MgSi2O4(OH)2 (phase D, isothermal, compression to 65 GPa, 298 K) was studied experimentally, and its pressure derivative of the bulk modulus equals 4.89.

As measured, ScSb is found to have a pressure derivative of the bulk modulus of 9.5.

As measured, NaF (NaCl structure, from pressure derivatives of single-crystal elastic constants) is found to have a pressure derivative of the bulk modulus of 5.179.

Mn3Al2Si3O12 (Ia-3d, powder, spessartine) was studied experimentally, and its pressure derivative of the bulk modulus equals 7.4.

As measured, Zn is found to have a pressure derivative of the bulk modulus of 6.4.

As measured, NaCl is found to have a pressure derivative of the bulk modulus of 6.

As measured, BN (F-43m, zincblende) is found to have a pressure derivative of the bulk modulus of 4.5.

Gd was studied experimentally, and its pressure derivative of the bulk modulus equals 4.31.

As measured, LiCoO2 (third-order Birch-Murnaghan fit) is found to have a pressure derivative of the bulk modulus of 4.13.

ZnS (sphalerite, isothermal) was studied experimentally, and its pressure derivative of the bulk modulus equals 4.49.

Mg2SiO4 (polycrystal, olivine (α), adiabatic, linear fit to about 12 GPa, 298 K) was studied experimentally, and its pressure derivative of the bulk modulus equals 4.4.

ThN (Fm-3m, NaCl-type) was studied experimentally, and its pressure derivative of the bulk modulus equals 4.

H2O (Pn-3m, ice VII, Birch-Murnaghan fit, extrapolated to zero pressure, 300 K) was studied experimentally, and its pressure derivative of the bulk modulus equals 4.15.

As measured, MgAl2O4 (Fd-3m, spinel, isothermal, 298 K) is found to have a pressure derivative of the bulk modulus of 4.19.

As measured, PbO2 (III) is found to have a pressure derivative of the bulk modulus of 3.7.

Mg2SiO4 (Fd-3m, spinel, isothermal) was studied experimentally, and its pressure derivative of the bulk modulus equals 5.

As measured, Cs (195 K) is found to have a pressure derivative of the bulk modulus of 3.54.

Mg2SiO4 (Fd-3m, spinel, isothermal) was studied experimentally, and its pressure derivative of the bulk modulus equals 4.3.

YAlO3 was studied experimentally, and its pressure derivative of the bulk modulus equals 7.3.

UAs2 was studied experimentally, and its pressure derivative of the bulk modulus equals 4.7.

InAs (6-coordinate, high-pressure phase) was studied experimentally, and its pressure derivative of the bulk modulus equals 7.3.

As measured, BeO (P63mc, polycrystal, bromellite, isothermal modulus, 298 K) is found to have a pressure derivative of the bulk modulus of 5.5.

As measured, Na3As (α) is found to have a pressure derivative of the bulk modulus of 1.

As measured, C60 (fcc) is found to have a pressure derivative of the bulk modulus of 11.5.